According to lab measurements, Fe (dilute impurity in iron host, for Tc) has a hyperfine field of 32 T.